compound & method & linear thermal expansion coefficient [10⁻⁶/K] \\
\hline
Lu (P63/mmc, hcp, 298 K) & experiment & 9.9 \\